{"formula": "ZnFe4(SO4)6(OH)2(H2O)18 (at 589 nm, zincocopiapite, greatest principal value)", "source": "experimental", "refractive index": 1.586}
{"formula": "PbZnSiO4 (Pnma, at 589 nm, larsenite, middle principal value)", "source": "experimental", "refractive index": 1.95}
{"formula": "SmSO4 (Pnma, at 589 nm, BaSO4 type, approximate value, least principal value)", "source": "experimental", "refractive index": 1.61}
{"formula": "TiO2 (P42/mnm, rutile, along c)", "source": "experimental", "refractive index": 2.824}
{"formula": "SiO2 (amorphous, at 589 nm, lechatelierite)", "source": "experimental", "refractive index": 1.458}
{"formula": "KH2PO4 (at 530 nm, along c, 293 K)", "source": "experimental", "refractive index": 1.47}
{"formula": "(CaSO4)2(H2O) (at 589 nm, bassanite, along c)", "source": "experimental", "refractive index": 1.586}
{"formula": "Mg2Sn", "source": "experimental", "refractive index": 3.94}
{"formula": "RbCl (at 248 nm)", "source": "experimental", "refractive index": 1.6}
{"formula": "Pb4(CO3)2SO4(OH)2 (at 589 nm, greatest principal value)", "source": "experimental", "refractive index": 2.01}
{"formula": "Na2Fe(CN)5NO(H2O)2 (at 589 nm, orthorhombic, middle principal value)", "source": "experimental", "refractive index": 1.575}
{"formula": "Ca4Al2O7(SO3)(H2O)12 (at 589 nm, hexagonal, along c)", "source": "experimental", "refractive index": 1.488}